Values from experiment

Mg3Al2(SiO4)3 (Ia-3d, pyrope) by measurement -> bulk modulus 173 GPa
MnS (powder, alabandite) by measurement -> bulk modulus 72 GPa
ZrO2 (OII) by measurement -> bulk modulus 316 GPa
Ni (fcc, adiabatic) by measurement -> bulk modulus 190 GPa
CaTiSiO5 (C2/c, titanite A2/a, isothermal, high-pressure A2/a phase, fit to data above 3.6 GPa, K' fixed at 4) by measurement -> bulk modulus 131.4 GPa
Mg2SiO4 (wadsleyite, isothermal) by measurement -> bulk modulus 174 GPa
Al (140 K) by measurement -> bulk modulus 78.6 GPa
MgO by measurement -> bulk modulus 158 GPa
Be2SiO4 (R-3, phenakite, 298 K) by measurement -> bulk modulus 208.6 GPa
Mg2SiO4 (Pnma, forsterite, isothermal) by measurement -> bulk modulus 126.2 GPa
CaMgSi2O6 (C2/c, diopside, isothermal, 298 K) by measurement -> bulk modulus 118 GPa
MgO (Fm-3m, periclase) by measurement -> bulk modulus 160 GPa
RbBr (derived from single-crystal elastic constants, 298 K) by measurement -> bulk modulus 13.8 GPa
BaO by measurement -> bulk modulus 68.5 GPa
CsCl (Pm-3m, CsCl type, adiabatic, 293 K) by measurement -> bulk modulus 18.27 GPa
CaSnO3 by measurement -> bulk modulus 163 GPa
KCl (polycrystal, cubic, polycrystal average from single-crystal data, 293 K) by measurement -> bulk modulus 18 GPa
Fe2SiO4 (α, adiabatic, 298 K) by measurement -> bulk modulus 138 GPa
Ca0.07Ba0.23Co3.95Ni0.05Sb12 (Im-3, polycrystal, filled skutterudite, 96% dense, ball milled and hot pressed, 298 K) by measurement -> bulk modulus 80 GPa
BeO (P63mc, bromellite, adiabatic) by measurement -> bulk modulus 220.1 GPa
ZnO (isotropic average from single-crystal elastic constants, 298 K) by measurement -> bulk modulus 143 GPa
CaMg(CO3)2 (dolomite) by measurement -> bulk modulus 94.9 GPa
(NH4)2SnCl6 (from single-crystal elastic constants, 292 K) by measurement -> bulk modulus 13.6 GPa
MgO (adiabatic, 296 K) by measurement -> bulk modulus 162.2 GPa